Values from experiment

formula	Young's modulus (experimental) [GPa]
Al (compression, approximate or average value)	70
Mg (polycrystal)	44